Measured properties

compound, source, unit cell
VB2 (hexagonal), lab-measured, "a = 3 Å, c = 3.1 Å"
"HgPd (P213, FeSi type (B20))", lab-measured, a = 5.22 Å
ErAlSi (YAlGe type), lab-measured, "a = 3.974 Å, b = 10.158 Å"
"LuRe2 (P63/mmc, MgZn2 type (C14))", lab-measured, "a = 5.335 Å, c = 8.717 Å"
"(PbS)1.14NbS2 (misfit layer, NbS2 sublattice of misfit compound)", lab-measured, "a = 3.313 Å, b = 5.801 Å, c = 23.807 Å"
"Na4B10O17(H2O)7 (ezcurrite, triclinic cell)", lab-measured, "a = 8.598 Å, b = 9.57 Å, c = 6.576 Å"
Fe20C9, lab-measured, "a = 18.12 Å, c = 7.93 Å"
NaF (cubic), lab-measured, a = 4.62 Å
"La2Mo3O12 (defect scheelite, La2Mo3O12 type)", lab-measured, "a = 17.006 Å, b = 11.952 Å, c = 16.093 Å"
"Sr1.95Li0.05SiO4 (α'-Sr2SiO4, nominal composition)", lab-measured, "a = 7.066 Å, b = 5.662 Å, c = 9.733 Å"
CuCN (orthorhombic), lab-measured, "a = 12.79 Å, b = 18.14 Å, c = 7.82 Å"
"Mg(OH)Cl (R-3m, C19 type)", lab-measured, a = 3.36 Å
K2ZrSi3O9(H2O) (umbite), lab-measured, "a = 10.208 Å, b = 13.241 Å, c = 7.174 Å"
"ThZn4 (I4/mmm, D13)", lab-measured, "a = 4.273 Å, c = 10.359 Å"
"GaAs (F-43m, zinc blende)", lab-measured, a = 5.7 Å
"Pb8Na2(PO4)6 (P63/m, apatite)", lab-measured, a = 9.725 Å
"TiNi (Pm-3m, CsCl type)", lab-measured, a = 3.019 Å
"HAl(UO2)4(AsO4)4(H2O)40 (arsenuranospathite, pseudotetragonal, pseudotetragonal cell)", lab-measured, "a = 7.16 Å, c = 30.37 Å"
"In (tetragonal, 298 K)", lab-measured, "a = 3.25 Å, c = 4.95 Å"
"Po (α, cubic, 283 K)", lab-measured, a = 3.345 Å
"GdCo4B (P6/mmm, CeCo4B type, 298 K)", lab-measured, a = 5.059 Å
TiNbAlC, lab-measured, a = 3.08 Å
"Ni (film, Ni coating on stainless steel, before CVD)", lab-measured, a = 3.517 Å
ClF2SbF6 (triclinic), lab-measured, "a = 5.6 Å, b = 10.55 Å, c = 5.3 Å"